CuSm3GeS7
Band gap: 2.29 eV

SrZnGeS4
Band gap: 3.63 eV

GePt
Band gap: 0 eV

Li2CdGeSe4
Band gap: 2.5 eV